According to lab measurements, Nb5Si3 (I4/mcm, β, W5Si3 type) has a density of 7.2 g/cm³.
According to lab measurements, Mn(H2PO4)2(H2O)2 (P21/c) has a density of 2.4 g/cm³.